Al0.27Ga0.73N (film, as-deposited Ni/Mo/Au on AlGaN/GaN heterostructure, ideality factor 1.73, with Ni) | experimental | Schottky barrier for electrons 0.97 eV
Ge (vacuum cleaved, with Au, 77 K) | experimental | Schottky barrier for electrons 0.5 eV
Si ((100) face, n-type Si, polycrystalline silicide, with IrSi) | experimental | Schottky barrier for electrons 0.9 eV
GaAs (TiAs formed by heat treatment of Ti contact, with TiAs) | experimental | Schottky barrier for electrons 0.84 eV
SiC (P63mc, (0001) face, 6H, n-type, Si-face, contact annealed at 400 C, with Ni) | experimental | Schottky barrier for electrons 1.2 eV
Si (n-type, with Fe, 300 K) | experimental | Schottky barrier for electrons 0.65 eV
GaN ((000-1) face, n-type, chemically cleaned, air-exposed, with Pt) | experimental | Schottky barrier for electrons 0.9 eV
Si (n-type Si, with NiSi) | experimental | Schottky barrier for electrons 0.68 eV
GaP (n-type, highest reported value, with Al, 300 K) | experimental | Schottky barrier for electrons 1.1 eV
SiC ((0001) face, 6H, Si face, KOH etched, with Au) | experimental | Schottky barrier for electrons 2 eV
SiC (6H, 300 K value of linear temperature fit, with Ni, 300 K) | experimental | Schottky barrier for electrons 1.1 eV
GaAs (lowest of three thresholds, conduction-band minimum, with Au) | experimental | Schottky barrier for electrons 0.89 eV